Q: What refractive index has been measured for Li2SiO3 (at 589 nm, least principal value)?
A: 1.584.

Task: give the experimental result for CaTiO3 (at 589 nm, perovskite, mean index, doped synthetic).
Answer: refractive index 2.4

Task: give the experimental result for RbCl (at 589 nm, 6-coordinate polymorph).
Answer: refractive index 1.51

Q: What refractive index has been measured for Cu3(AsO4)2 (P21, at 589 nm, lammerite, least principal value)?
A: 1.89.

Q: What refractive index has been measured for Fe2(SO4)3 (at 589 nm, uniaxial form, along c)?
A: 1.76.

Task: give the experimental result for Be3Al2Si6O18 (at 589 nm, beryl, red gem).
Answer: refractive index 1.59

Q: What refractive index has been measured for CdTe (F-43m, at 632 nm, zincblende)?
A: 2.98.

Task: give the experimental result for ZnS (infrared).
Answer: refractive index 2.19

Task: give the experimental result for Li6Te(MoO4)6(H2O)13 (at 589 nm, along c).
Answer: refractive index 1.612

Q: What refractive index has been measured for Sb2O3?
A: 2.09.

Task: give the experimental result for MgO (film, at 550 nm, substrate at 573 K).
Answer: refractive index 1.74

Q: What refractive index has been measured for MgF2 (at 589 nm, sellaite, along c)?
A: 1.39.

Task: give the experimental result for Al2(PO4)(OH)3 (at 589 nm, augelite, middle principal value).
Answer: refractive index 1.576

Task: give the experimental result for Ca2SiO4(H2O) (P21/c, at 589 nm, hillebrandite, greatest principal value).
Answer: refractive index 1.612

Task: give the experimental result for LiInS2 (at 425 nm, as-grown, least principal value).
Answer: refractive index 2.3472

Task: give the experimental result for BaTiO3 (at 633 nm, ferroelectric 4mm phase, along c).
Answer: refractive index 2.365